Experimental results

H2O (ice Ih, along c, 257 K) | measured | longitudinal speed of sound 4.04 km/s
SiO2 (amorphous, silica glass) | measured | longitudinal speed of sound 5.9 km/s
CaF2 (Fm-3m, polycrystal, fluorite) | measured | longitudinal speed of sound 6.66 km/s
PbMoO4 (scheelite type) | measured | longitudinal speed of sound 3.7 km/s
LiNbO3 (along c) | measured | longitudinal speed of sound 7.33 km/s
NaAlSi2O6 (jadeite) | measured | longitudinal speed of sound 8.76 km/s
SiO2 (α-quartz) | measured | longitudinal speed of sound 5.9 km/s
Mg1.86Fe0.14SiO4 (olivine, along [110]) | measured | longitudinal speed of sound 8.658 km/s